As measured, SrCl2(H2O) (298 K) is found to have a standard entropy of 41 cal/(mol K).
As measured, FeWO4 (298 K) is found to have a standard entropy of 32 cal/(mol K).
Ca5(PO4)3F (P63/m, fluorapatite, 298.15 K) was studied experimentally, and its standard entropy equals 93 cal/(mol K).
La (Mg type, 298 K) was studied experimentally, and its standard entropy equals 14 cal/(mol K).
Ca2SiO4 (γ, 298 K) was studied experimentally, and its standard entropy equals 29 cal/(mol K).
NbCo2 (298 K) was studied experimentally, and its standard entropy equals 22 cal/(mol K).
As measured, BeF2 (A, 298 K) is found to have a standard entropy of 13 cal/(mol K).
V2O3 (karelianite, rhombohedral, 298 K) was studied experimentally, and its standard entropy equals 24 cal/(mol K).